Laboratory data

| composition | ferroelectric Curie temperature [°C], measured |
|---|---|
| Li0.325Ba0.675Nb1.675O5.025 (tetragonal tungsten bronze) | 630 |
| LiNbO3 (R3c, trigonal, doped with 6% MgO) | 1220 |
| Bi0.33Pb0.47Ba0.2Fe0.33Ti0.47Zr0.2O3 (ceramic, perovskite) | 270 |
| Pb3MgNb2O9 (perovskite, relaxor, permittivity maximum) | -15 |
| Sr0.6Ca0.4Bi4Ti4O15 (ceramic, Fe2O3 added) | 644 |
| BaTiO3 (film, 300 nm film on LaNiO3-buffered Si, compressive strain, broad frequency-dependent maximum, approximate) | 108 |
| BaTiO3 (ceramic, nanograin ceramic, grain size 50 nm, on cooling) | 115 |
| Bi4Ti3O12 (Bi-layered perovskite) | 675 |